formula, source, cohesive energy [kcal/mol]
"K (Im-3m, bcc, enthalpy of atomization, 298 K)", experimental, 21.3
BaCl2, experimental, 304.6
Pr (heat of formation of gaseous atoms), experimental, 85
AlN, experimental, 267.8
"Ru (heat of atomization at 298 K, 298 K)", experimental, 155
"Ar (solid, internal heat of sublimation, 0 K)", experimental, 1.85
"Li (heat of atomization at 0 K, 0 K)", experimental, 38.44
"Ni (heat of sublimation at 25 C, 298 K)", experimental, 101.8
"Li (heat of sublimation at 25 C, 298 K)", experimental, 36.44
"Ne (solid, heat of sublimation at 0 K, 0 K)", experimental, 0.45
"BaF2 (Fm-3m, fluorite)", experimental, 366.7
NaCl (six-coordinate structure), experimental, 153
Ca (latent heat of vaporization), experimental, 42.8
C (diamond), experimental, 170.8
"Ca (Fm-3m, fcc, heat of sublimation)", experimental, 42.2
"Ge (enthalpy of formation of gaseous atoms, 298 K)", experimental, 90
"Kr (Fm-3m, fcc, heat of sublimation)", experimental, 2.55
Rb (298 K), experimental, 19.3
"Bi (heat of sublimation at 25 C, 298 K)", experimental, 49
"W (heat of sublimation, 298 K)", experimental, 210
"GaSb (F-43m, sphalerite, heat of atomization from formation and evaporation heats)", experimental, 138.4
"Li (heat of sublimation, 298 K)", experimental, 36.5
Ag (enthalpy of sublimation), experimental, 69.1
Mn (latent heat of sublimation), experimental, 68